Measured properties

compound & method & core-level binding energy [eV] \\
\hline
Ag (3d5/2, spectrometer calibration line, for Ag) & experiment & 368.2 \\
SiO2 (amorphous, film, Si 2p, native oxide on Si, for Si) & experiment & 103.6 \\
Os (5p1/2, for Os) & experiment & 58 \\
YBa2Cu3O7 (powder, 3d5/2, surface contaminated, for Y) & experiment & 157.1 \\
Al2Si2O5(OH)4 (kaolinite, 2p, for Al) & experiment & 74.8 \\
Cu2ZnSnS4 (film, 3d5/2, electrodeposited and sulfurized film, for Sn) & experiment & 486.8 \\
LiClO4 (1s, for O) & experiment & 533.4 \\
Si3N4 (film, Si 2p, CVD film, for Si) & experiment & 102.1 \\
Zn (2p3/2, relative to Fermi level, for Zn) & experiment & 1021.8 \\
Cu3AsS4 (Pmn21, enargite, As 3d5/2, higher-energy of two fitted components, natural mineral surface, for As) & experiment & 43.3 \\
Au (4f7/2, pure metal, for Au) & experiment & 84 \\
Ir (3d5/2, for Ir) & experiment & 2040 \\
LiNi0.78Co0.1Mn0.1Cr0.02O2 (2p3/2, third fitted Cr6+ component, C 1s = 284.6 eV, for Cr) & experiment & 580 \\
SmFeO3 (powder, orthorhombic perovskite, 2p3/2, for Fe) & experiment & 709.9 \\
K3PdF6 (powder, 2p3/2, for K) & experiment & 293.2 \\
V2O5 (powder, V 2p3/2, V5+ component, for V) & experiment & 517.3 \\
BaCO3 (powder, O 1s, for O, 300 K) & experiment & 531.8 \\
As2Se3 (2p3/2, for As) & experiment & 1324.7 \\
Bi3.35Nd0.65Ti3O12 (film, 2p3/2, for Ti) & experiment & 457.66 \\
Li2O2 (O 1s, peak assigned to Li2O2 on lithiated graphite surface, for O) & experiment & 530.2 \\
Ho (4d, doublet not resolved, for Ho) & experiment & 161 \\
Te(OH)6 (4d, for Te) & experiment & 45 \\
TiO2 ((100) face, 1s, air-exposed surface, for O) & experiment & 530.2 \\
LiOH (film, 1s, component of mixed surface layer on Li, LiPF6 electrolyte, for Li) & experiment & 55 \\
CdTeO3 (powder, 3d5/2, for Te, 300 K) & experiment & 576 \\
Li2S (film, 2p, component of mixed surface layer on Li, LiPF6 electrolyte, for S) & experiment & 160.5 \\
SiO2 (Si 2p, catalyst support, used as internal standard, for Si) & experiment & 103 \\
Cr (L1 (2s), relative to Fermi level, for Cr) & experiment & 694.1 \\
CrO2 (powder, 1s, C 1s at 284.9 eV, chromate-contaminated commercial pigment, for O) & experiment & 528 \\
Si (Si 2p, Si0 peak, in the dark, substrate of NFDA/TiO2/Si photocathode, for Si) & experiment & 99 \\
BaSO4 (4d5/2, for Ba) & experiment & 90 \\
Si (2p, p-type, relative to Fermi level, for Si) & experiment & 98.9 \\